BaAl3(PO4)(PO3OH)(OH)6 (gorceixite, hydrothermally synthesized) was studied experimentally, and its unit cell equals a = 7.059 Å, c = 17.275 Å.

FeSb (P63/mmc, NiAs type, precipitate in Fe-8.3 wt% Sb alloy tempered at 600 C) was studied experimentally, and its unit cell equals a = 4.089 Å, c = 5.175 Å.

AuTe2Br was studied experimentally, and its unit cell equals a = 4.038 Å, b = 12.389 Å, c = 8.946 Å.

As measured, Zn4Si2O7(OH)2(H2O) (hemimorphite, 573 K) is found to have a unit cell of a = 8.268 Å, b = 10.784 Å, c = 5.113 Å.

CaAl2Si7O18(H2O)6 (heulandite) was studied experimentally, and its unit cell equals a = 17.71 Å, b = 17.84 Å, c = 7.46 Å.

As measured, Sr0.75Ba0.25Nb2O6 (P4bm, tetragonal tungsten bronze) is found to have a unit cell of a = 12.458 Å, c = 3.928 Å.

As measured, Sm4Rh (Fe3C type) is found to have a unit cell of a = 7.245 Å, b = 9.675 Å, c = 6.368 Å.

As measured, Pd3Tl (I4/mmm, D023) is found to have a unit cell of a = 4.117 Å, c = 15.274 Å.